Values from experiment

When CoTiO3 (rhombohedral, corundum-related) is measured, the magnetic order is antiferromagnetic.
Researchers measured TmNi2B2C (incommensurate, modulated in ab plane) and found that its magnetic order is antiferromagnetic.